Values from experiment

When PbF2 (β (cubic), fluorine motion, doped with 0.02-0.12 wt% NaF, for F, 223 to 433 K) is measured, the activation energy of diffusion is 0.29 eV. Researchers measured InSb (for Cd, 633 to 773 K) and found that its activation energy of diffusion is 1.2 eV. When Ge (for As) is measured, the activation energy of diffusion is 2.47 eV. When Na (for Na) is measured, the activation energy of diffusion is 0.46 eV. Researchers measured PbSe (for Sb, 923 to 1123 K) and found that its activation energy of diffusion is 2 eV. When Si (apparent activation energy, for Au) is measured, the activation energy of diffusion is 1.12 eV. Researchers measured CsF (Fm-3m, NaCl structure, for Cs, 753 to 913 K) and found that its activation energy of diffusion is 1.67 eV. Researchers measured Si (mobile interstitial carbon only, not substitutional carbon, for C) and found that its activation energy of diffusion is 0.88 eV. When SiO2 (amorphous, silica glass, for OH, 873 to 1473 K) is measured, the activation energy of diffusion is 0.79357 eV. When Si (intrinsic, low dopant concentration, for As) is measured, the activation energy of diffusion is 4.1 eV. When ZnTe (fast component, for Li, 673 to 973 K) is measured, the activation energy of diffusion is 0.78 eV. Researchers measured Pb (for Pb) and found that its activation energy of diffusion is 1.12 eV.